What is the band gap of B4Rh4Tm? It has none, as it is a metal. The accepted value for the band gap of CsCdTmTe3 is around 2.01 eV.